CeCo12B6 has a gap of 0 eV. It is a metal.

UB12 is metallic, so its gap is 0 eV.

The conduction band of Bi4B2O9 lies 3.02 eV above its valence band.

YRh4B4 is a metallic conductor, and has no gap.